In the laboratory, KH2PO4 (r36, unclamped, point group -42m) shows a Pockels coefficient of 10.2 pm/V.

In the laboratory, KH2PO4 (r63, clamped, 298 K) shows a Pockels coefficient of -9.7 pm/V.

According to lab measurements, KH2PO4 (at 546 nm, tetragonal, r63, unclamped) has a Pockels coefficient of 10.3 pm/V.

In the laboratory, LiNbO3 (at 633 nm, 3m, r33, clamped (high frequency)) shows a Pockels coefficient of 30.8 pm/V.

According to lab measurements, Ba2NaNb5O15 (orthorhombic, r23) has a Pockels coefficient of 13 pm/V.

According to lab measurements, KH2PO4 (r63, clamped, magnitude only) has a Pockels coefficient of 8.15 pm/V.

In the laboratory, LiNbO3 (at 633 nm, r33, unclamped) shows a Pockels coefficient of 31 pm/V.

According to lab measurements, LiNbO3 (point group 3m, r42, 298 K) has a Pockels coefficient of 28 pm/V.

According to lab measurements, NH4H2PO4 (r41, magnitude only) has a Pockels coefficient of 23.1 pm/V.

In the laboratory, GaAs (unclamped, 298 K) shows a Pockels coefficient of 1.2 pm/V.

According to lab measurements, LiNbO3 (trigonal, r33) has a Pockels coefficient of 30.8 pm/V.

According to lab measurements, LiNbO3 (at 633 nm) has a Pockels coefficient of 30.9 pm/V.

According to lab measurements, LiNbO3 (at 1550 nm, r33) has a Pockels coefficient of 30.9 pm/V.

In the laboratory, SiO2 (at 633 nm, quartz, r41, unclamped) shows a Pockels coefficient of 0.2 pm/V.

According to lab measurements, KH2AsO4 (I-42d, at 546 nm, tetragonal, r63, unclamped, 298 K) has a Pockels coefficient of -11 pm/V.

According to lab measurements, LiTaO3 (at 633 nm, trigonal 3m, r13, clamped) has a Pockels coefficient of 7.5 pm/V.

In the laboratory, LiNbO3 (rhombohedral, 3m, r22, clamped) shows a Pockels coefficient of 3.4 pm/V.

In the laboratory, ZnS (at 650 nm, cubic, r41) shows a Pockels coefficient of 2.1 pm/V.

In the laboratory, LiNbO3 (at 500 nm, r22) shows a Pockels coefficient of 6.6 pm/V.

According to lab measurements, LiNbO3 (r13) has a Pockels coefficient of 9 pm/V.

According to lab measurements, LiTaO3 (r51, clamped) has a Pockels coefficient of 20 pm/V.

According to lab measurements, (PbMg0.3333Nb0.6667O3)0.65(PbTiO3)0.35 (effective coefficient r_c, poled along <001>, 298 K) has a Pockels coefficient of 81 pm/V.

According to lab measurements, LiTaO3 (at 633 nm, r13, 303 K) has a Pockels coefficient of 7.5 pm/V.

According to lab measurements, La3Ga5SiO14 (r11, unclamped, 298 K) has a Pockels coefficient of -2.68 pm/V.

In the laboratory, LiNbO3 (at 633 nm, r13, clamped and unclamped equal, absolute value, congruent, undoped) shows a Pockels coefficient of 8.5 pm/V.

In the laboratory, LiNbO3 (at 633 nm, r51, clamped, at 50-86 MHz) shows a Pockels coefficient of 26 pm/V.

According to lab measurements, LiTaO3 (at 633 nm, r13, clamped, 50-86 MHz) has a Pockels coefficient of 7 pm/V.

In the laboratory, LiTaO3 (at 633 nm, r13, clamped) shows a Pockels coefficient of 7 pm/V.

In the laboratory, LiNbO3 (at 633 nm, r22, unclamped) shows a Pockels coefficient of 6.8 pm/V.

According to lab measurements, HgS (at 633 nm, trigonal, class 32, r41, clamped) has a Pockels coefficient of 1.4 pm/V.

In the laboratory, CdS (at 589 nm, hexagonal, 6mm, effective coefficient rc, unclamped) shows a Pockels coefficient of 4 pm/V.

According to lab measurements, LiNbO3 (r42, unclamped, 298 K) has a Pockels coefficient of 32 pm/V.